Cs (bcc, 293 K) by measurement -> resistivity 21 μΩ cm
Cu (300 K) by measurement -> resistivity 1.678 μΩ cm
Ni (293 K) by measurement -> resistivity 6.901 μΩ cm
Yb (fcc, 298 K) by measurement -> resistivity 27.8 μΩ cm
Ag42.5In42.5Yb15 (quasicrystal, 298 K) by measurement -> resistivity 194.6 μΩ cm
Zn (in the basal plane, 293 K) by measurement -> resistivity 5.89 μΩ cm
WSi2 (film, silicide layer for device contacts) by measurement -> resistivity 70 μΩ cm
Ni0.768Cr0.220Ti0.012 (annealed 400 C 1 h, nominal composition converted from wt%) by measurement -> resistivity 127.5 μΩ cm